Experimental results

## BN (ceramic, hexagonal, hot-pressed, 100 Hz to 100 MHz, 298 K)
Measured results
static permittivity: 4.2

## BaTiO3 (ceramic, solid-state powder, sintered at 1350 C, grain size 7.1 um, 293 K)
Measured results
static permittivity: 2000

## Ba(Tb0.5Nb0.5)O3 (ceramic, perovskite, at microwave frequency)
Measured results
static permittivity: 39

## SiO2 (amorphous)
Measured results
static permittivity: 4